compound & method & linear thermal expansion coefficient [10⁻⁶/K] \\
\hline
TaN (approximate, 294 to 977 K) & experiment & 3.6 \\
C (Fd-3m, diamond, approximate, 300 K) & experiment & 1 \\
Al2O3 (ceramic, density 3.60 g/cm3, 298 to 423 K) & experiment & 6.7 \\
Tb3Ga5O12 (Ia-3d, garnet) & experiment & 9.4 \\
Si3N4 (ceramic, α, hot pressed) & experiment & 3.1 \\
S (yellow, 293 K) & experiment & 64 \\
Al2O3 (R-3c, sapphire, in the basal plane) & experiment & 7.5 \\
PbTe (Fm-3m, NaCl type, 77 K) & experiment & 15.9 \\
Al2O3 (ceramic, 99.5% alumina, bulk density 3.85 g/cm3, 373 to 773 K) & experiment & 7.8 \\
Al2SiO4F2 (topaz, along obtuse bisectrix, 313 K) & experiment & 4.84 \\
Al2O3 (R-3c, α, corundum) & experiment & 8 \\
Ge (Fd-3m, diamond, 300 K) & experiment & 5.8 \\
Xe (solid, 100 K) & experiment & 250 \\
AlN (ceramic, commercial sintered ceramic) & experiment & 4.6 \\
AgI (F-43m, sphalerite, 273 K) & experiment & -4 \\
Gd (P63/mmc, α, in the basal plane, 297 K) & experiment & 9.1 \\
Ni0.939Ti0.061 (well-annealed, provisional value, 293 K) & experiment & 14.4 \\
ZrC (ceramic, 5% porosity, 600 K) & experiment & 5.1 \\
MnSe (sharp maximum near phase transition, 150 K) & experiment & 30 \\
TiC & experiment & 5.5 \\
Pt (resistance wire) & experiment & 8.9 \\
Cu (293 to 473 K) & experiment & 18 \\
Pb (293 K) & experiment & 28.1 \\
Fe (291 K) & experiment & 12.7 \\
Ir (Fm-3m, fcc, 298 to 773 K) & experiment & 7.17 \\
Cr (electrodeposit, on reheating, 293 to 673 K) & experiment & 8.4 \\
Cu (348 to 533 K) & experiment & 17.8 \\
NbC (cubic) & experiment & 6.84 \\
Pr2Ni0.8Cu0.2O4 (ceramic, apparent average in air, oxygen-nonstoichiometric, 300 to 1030 K) & experiment & 13.2 \\
Al2O3 (ceramic, 99.9 wt% pure, 298 to 773 K) & experiment & 7.4 \\
CaWO4 (I41/a, polycrystal, scheelite, 298 to 1123 K) & experiment & 14.1 \\
CaZrO3 (ceramic, mean coefficient up to the stated temperature, 373 K) & experiment & 6.5 \\